According to lab measurements, YBa2Cu3O7 (film, approximate, good-quality films, oxygen content 7-x) has a superconducting temperature of 90 K.

According to lab measurements, CeCu2.2Si2 (I4/mmm, ThCr2Si2 type, Cu-rich nominal composition) has a superconducting temperature of 0.68 K.

In the laboratory, Nb3Ge (cubic) shows a superconducting temperature of 23.6 K.

In the laboratory, Sc21.667Zr21.667Nb21.667Rh17.5Pd17.5 (Pm-3m, CsCl type, approximate value) shows a superconducting temperature of 9.3 K.

According to lab measurements, Nb3Al (maximum reported value) has a superconducting temperature of 17.5 K.

According to lab measurements, GeTe (self-doped, off-stoichiometric GeTe(1+x)) has a superconducting temperature of 0.3 K.

According to lab measurements, Nb0.6Re0.1Zr0.1Hf0.1Ti0.1 (from s-wave fit to penetration depth, 30 mT field) has a superconducting temperature of 5.2 K.

In the laboratory, LaFePO (P4/nmm, 1111-type, approximate value) shows a superconducting temperature of 4 K.